Measured properties

## Mn(NH3)2(CN)2 (for Mn, 195 K)
Lab-measured results
effective paramagnetic moment: 6.3 μB

## ErOs2Si2 (for Er)
Lab-measured results
effective paramagnetic moment: 9.6 μB

## URu2Al10 (YbFe2Al10 type, Curie-Weiss fit above 150 K, for U, along [100])
Lab-measured results
effective paramagnetic moment: 3.5 μB

## CeRh4P8Ge4 (Im-3, filled skutterudite, for Ce, 100 to 200 K)
Lab-measured results
effective paramagnetic moment: 2.1 μB

## CoCl2(H2O)6 (from molar susceptibility, diamagnetic correction neglected, for Co)
Lab-measured results
effective paramagnetic moment: 4.9 μB

## DyAl2 (for Dy)
Lab-measured results
effective paramagnetic moment: 9.7 μB

## MnO2 (P42/mnm, β (pyrolusite), for Mn)
Lab-measured results
effective paramagnetic moment: 3.8 μB

## NpAs (NaCl type, approximate, for Np)
Lab-measured results
effective paramagnetic moment: 2.6 μB

## K2CoF4 (for Co, 298 K)
Lab-measured results
effective paramagnetic moment: 4.2 μB

## Ag(TaF6)2 (approximate, magnetically dilute down to 13 K, for Ag)
Lab-measured results
effective paramagnetic moment: 1.9 μB

## DyPd2Si (Pnma, Fe3C type, for Dy)
Lab-measured results
effective paramagnetic moment: 11 μB

## K2MnF6 (for Mn)
Lab-measured results
effective paramagnetic moment: 3.9 μB